Values from experiment

When Nb (isotropic aggregate, 293 K) is measured, the Young's modulus is 105 GPa.

Researchers measured SiC (ceramic, pressureless sintered) and found that its Young's modulus is 450 GPa.

When TiO2 (ceramic) is measured, the Young's modulus is 315 GPa.

Researchers measured Ni (polycrystal, commercially pure Nickel 200, 201, 589 K) and found that its Young's modulus is 192 GPa.

Researchers measured Ge ((111) face, in the plane of a (111) wafer) and found that its Young's modulus is 138 GPa.

When MgAl2O4 (Fd-3m, spinel, average value, 298 K) is measured, the Young's modulus is 284 GPa.

When Ru (P63/mmc, hcp) is measured, the Young's modulus is 447 GPa.

When Ta (polycrystal, bcc, sintered, unalloyed) is measured, the Young's modulus is 185 GPa.